Reported measurements

According to lab measurements, Cu (for H, 473 K) has a diffusion coefficient of 1e-06 cm²/s.
In the laboratory, Pr1.9(Ni0.75Cu0.25)0.95Ga0.05O4 (K2NiF4 type, tracer diffusion, 0.2 bar O2, oxygen-excess, for O, 973 K) shows a diffusion coefficient of 2e-06 cm²/s.
According to lab measurements, Li0.201WO3 (amorphous, film, chemical diffusion, thermally evaporated film, for Li) has a diffusion coefficient of 2.6e-11 cm²/s.
According to lab measurements, Tl (P63/mmc, alpha, hcp, for Tl, along c, 461 K) has a diffusion coefficient of 5.56e-12 cm²/s.
In the laboratory, La0.6Sr0.4CoO3 (perovskite, oxygen tracer diffusion, under 230 mbar, oxygen-deficient, for O, 953 K) shows a diffusion coefficient of 2e-08 cm²/s.
According to lab measurements, Fe (α, dilute solid solution, for Cu, 1073 K) has a diffusion coefficient of 1.1e-12 cm²/s.
According to lab measurements, Fe (Fm-3m, γ (fcc), for Fe, 1425 K) has a diffusion coefficient of 2.19e-11 cm²/s.
In the laboratory, Al (interdiffusion, 0.84 at.% Zn initially, for Zn, 746 K) shows a diffusion coefficient of 5.3e-10 cm²/s.